By experiment, one obtains for PbTiO3 (at 1064.2 nm, tetragonal, d15) a second-harmonic coefficient of 37.9 pm/V.
By experiment, one obtains for RbTiOAsO4 (at 1064.2 nm, d33) a second-harmonic coefficient of 12.1 pm/V.
Measurements on Ba2NaNb5O15 (at 1064.2 nm, d33, point group mm2) yield a second-harmonic coefficient of -17.6 pm/V.
By experiment, one obtains for LiNbO3 (at 852 nm, d33, absolute value, doped 5 mol% MgO) a second-harmonic coefficient of 28.4 pm/V.
By experiment, one obtains for KNbO3 (orthorhombic, d31) a second-harmonic coefficient of 11 pm/V.
Measurements on LiNbO3 (at 1064 nm, d31, absolute value, 5 mol% MgO-doped) yield a second-harmonic coefficient of 4.4 pm/V.
Measurements on LiNbO3 (at 1064 nm, d31, doped with 1% MgO) yield a second-harmonic coefficient of 4.6 pm/V.
By experiment, one obtains for BaTiO3 (at 1064.2 nm, tetragonal, d15) a second-harmonic coefficient of 17 pm/V.
By experiment, one obtains for NH4H2PO4 (at 1058.2 nm, d36) a second-harmonic coefficient of 0.41 pm/V.
By experiment, one obtains for KNbO3 (at 1064 nm, d33) a second-harmonic coefficient of -20 pm/V.
By experiment, one obtains for SiC (at 1064 nm, hexagonal, d33) a second-harmonic coefficient of 16.4 pm/V.
Measurements on Li2SO4(H2O) (at 1064 nm, d34, relative to quartz d11) yield a second-harmonic coefficient of 0.25 pm/V.